## SrTiO3 (powder, CaTiO3 type (perovskite))
Lab-measured results
unit cell: a = 3.9 Å

## Mg2B6O11(H2O)15 (inderite)
Lab-measured results
unit cell: a = 12.12 Å, b = 13.18 Å, c = 6.83 Å

## Fe3Pt (cP4)
Lab-measured results
unit cell: a = 3.727 Å

## Ca2.8Na0.4K0.1Al6.4Si17.7O48(H2O)15.7 (epistilbite, natural mineral, Yugawara)
Lab-measured results
unit cell: a = 9.096 Å, b = 17.761 Å, c = 10.236 Å